Q: What heat capacity has been measured for CeS (300 K)?
A: 50.34 J/(mol K).

Task: give the experimental result for TiC (ceramic).
Answer: heat capacity 31.2 J/(mol K)

Task: give the experimental result for Mg (at STP).
Answer: heat capacity 24.72 J/(mol K)

Task: give the experimental result for Cu (Fm-3m, A1).
Answer: heat capacity 24.45 J/(mol K)

Task: give the experimental result for Cd3P2 (300 K).
Answer: heat capacity 121.6 J/(mol K)

Q: What heat capacity has been measured for Zr (P63/mmc, α, hcp, 298 K)?
A: 26 J/(mol K).

Task: give the experimental result for PbSe (evaluated from fit to measured data, 298.15 K).
Answer: heat capacity 50.6 J/(mol K)

Task: give the experimental result for Na (273 K).
Answer: heat capacity 27.6 J/(mol K)